Measurements on Zn3(AsO4)2(H2O)8 (köttigite) yield a unit cell of a = 10.24 Å, b = 13.405 Å.
Measurements on K1.46Sn3.09Bi7.45Se15 yield a unit cell of a = 17.454 Å, b = 4.201 Å, c = 21.75 Å.
By experiment, one obtains for WSi2 (I4/mmm, C11b) a unit cell of a = 3.213 Å, c = 7.887 Å.
Measurements on Ni2PSn (T5, Ni2PSn type) yield a unit cell of b = 3.604 Å.
Measurements on PdCu3 (Fm-3m, A1) yield a unit cell of a = 3.701 Å.
Measurements on IrMo (B19) yield a unit cell of a = 4.429 Å, b = 2.752 Å, c = 4.804 Å.
By experiment, one obtains for Ga2Gd3 (I4/mcm, Ga2Gd3 type) a unit cell of a = 11.666 Å, c = 15.061 Å.
Measurements on LaFe0.5V0.5O3 (GdFeO3 type, Pbnm setting) yield a unit cell of a = 5.56 Å.
By experiment, one obtains for NaGaBr4 (orthorhombic) a unit cell of a = 14.044 Å, b = 7.452 Å, c = 7.449 Å.
Measurements on Nd(Co0.56Fe0.44)9Si2 (I41/amd, polycrystal, BaCd11-derived tetragonal, along a) yield a unit cell of a = 9.9 Å.
By experiment, one obtains for Ti9Mn2Ru18B8 (P4/mbm, 298 K) a unit cell of a = 17.547 Å, c = 2.968 Å.
Measurements on Ti2AlN (powder, MAX phase) yield a unit cell of c = 13.59 Å.
Measurements on K8SeS3Mo6O33(H2O)5.5 yield a unit cell of a = 10.285 Å, b = 11.445 Å, c = 16.776 Å.
Measurements on Ba0.8K0.2BiO3 (powder, orthorhombic perovskite, Ibmm, 300 K) yield a unit cell of a = 6.128 Å, b = 6.104 Å, c = 8.629 Å.
By experiment, one obtains for Cu2CoSn (Heusler) a unit cell of a = 5.982 Å.
Measurements on Na2PbO3 (β, monoclinic Li2SnO3 type) yield a unit cell of a = 5.68 Å, b = 9.84 Å.
Measurements on Co0.95Pd0.05Te0.05Sb3 (Im-3, skutterudite) yield a unit cell of a = 9.055 Å.
By experiment, one obtains for Tl0.30MoO3 (blue bronze) a unit cell of a = 18.54 Å, b = 7.57 Å, c = 10.07 Å.
By experiment, one obtains for KFeF3 (perovskite) a unit cell of a = 4.12 Å.
By experiment, one obtains for GeSe0.7Te0.3 (hexagonal, 588 K) a unit cell of a = 3.843 Å, c = 15.72 Å.
By experiment, one obtains for Pt(NH3)4Cl2 (P4/mmm, K2PtCl4 type) a unit cell of a = 7.39 Å, c = 4.21 Å.
By experiment, one obtains for KSmP4O12 (α) a unit cell of a = 7.29 Å, b = 8.45 Å, c = 8 Å.
Measurements on CeNd2S4 (I-43d, Th3P4 type) yield a unit cell of a = 8.555 Å.
Measurements on CrFe (P42/mnm, sigma) yield a unit cell of a = 8.8 Å, c = 4.54 Å.